Experiment gives Ni3V (I4/mmm, D022) a unit cell of a = 3.542 Å, c = 7.173 Å.
Experiments find that Mn26Si45 (P-4c2, 298 K) has a unit cell of a = 5.515 Å, c = 113.36 Å.
Experiments find that Ba(Gd0.67W0.33)O3 ((NH4)3FeF6 type) has a unit cell of a = 8.411 Å.
Experiments find that Y2Co14B has a unit cell of a = 8.6 Å, c = 11.71 Å.
Experiment gives WC0.50 (P-3m1, β''-W2C (α-W2C), C6 anti-CdI2 type) a unit cell of a = 3.001 Å, c = 4.728 Å.
Experiments find that AmSiO4 (I41/amd, ZrSiO4 type) has a unit cell of a = 6.87 Å, c = 6.2 Å.
Experiments find that Zr0.92Y0.16O2.08 (ceramic, cubic, nominal composition) has a unit cell of a = 5.139 Å.
Experiments find that ErBr3(H2O)6 (monoclinic) has a unit cell of a = 9.925 Å, b = 6.7 Å, c = 8.073 Å.
Experiments find that (NH4)3FeF6 (J2_1 or related cubic structure) has a unit cell of a = 9.12 Å.
Experiment gives CuTmPbS3 (orthorhombic) a unit cell of a = 3.91 Å, b = 12.954 Å, c = 10.078 Å.
Experiments find that Nd (β-bcc, high-temperature phase) has a unit cell of a = 4.13 Å.
Experiment gives Li3AuO3 (P42/mnm, powder) a unit cell of a = 9.111 Å, c = 3.576 Å.